Reported measurements

(UO3)2(V2O5)3(H2O)15 (at 589 nm, uvanite, greatest principal value) by measurement -> refractive index 2.1
BN (at 589 nm, 4-coordinate polymorph) by measurement -> refractive index 2.1
SiO2 (amorphous, glass) by measurement -> refractive index 1.5
Ca2Al4Si12O32(H2O)10 (P21/m, at 589 nm, goosecreekite, greatest principal value) by measurement -> refractive index 1.5
Si (infrared) by measurement -> refractive index 3.4
K2CrO4 (at 589 nm, middle principal value) by measurement -> refractive index 1.7
Na2B4O7(H2O)5 (R32, at 589 nm, tincalconite, in the basal plane) by measurement -> refractive index 1.5
Mg2(CO3)(OH)2(H2O)0.5 (P21/c, at 589 nm, pokrovskite, least principal value) by measurement -> refractive index 1.5
Pt(NH3)2(NO2)2Cl2 (isomer with NH3 trans to NH3, least principal value) by measurement -> refractive index 1.7
CaAl2Si2O8(H2O)4 (P21/c, at 589 nm, gismondine, greatest principal value) by measurement -> refractive index 1.5
CaSO4 (visible light, dry salt) by measurement -> refractive index 1.6
Cu (at 500 nm) by measurement -> refractive index 1.1